Experiments find that TiMn1.5H2.5 (P63/mmc, MgZn2 type) has a unit cell of a = 5.271 Å, c = 8.579 Å.
Experiments find that AgFe2S3 (sternbergite) has a unit cell of a = 6.63 Å, b = 11.6 Å, c = 12.68 Å.